SiC (300 K) by measurement -> thermal conductivity 214 W/(m K)
MgAl2O4 (ceramic, spinel, corrected to zero porosity, 673 K) by measurement -> thermal conductivity 10.2 W/(m K)
KAlSi2O6 (polycrystal, leucite, 298 K) by measurement -> thermal conductivity 1.15 W/(m K)
C (diamond, type 1, 298 K) by measurement -> thermal conductivity 900 W/(m K)
SiO2 (quartz, in the basal plane, 366 K) by measurement -> thermal conductivity 4.96 W/(m K)
SrWO4 (298 K) by measurement -> thermal conductivity 3 W/(m K)
Ti (100 K) by measurement -> thermal conductivity 30.5 W/(m K)
Cu (1173 K) by measurement -> thermal conductivity 320 W/(m K)
Cr (near room temperature) by measurement -> thermal conductivity 93.7 W/(m K)
Al2O3 (ceramic, corrected to zero porosity, 1273 K) by measurement -> thermal conductivity 6.15 W/(m K)
Ag (purest grade, 473 K) by measurement -> thermal conductivity 412 W/(m K)
SiO2 (amorphous, 373 K) by measurement -> thermal conductivity 1.7 W/(m K)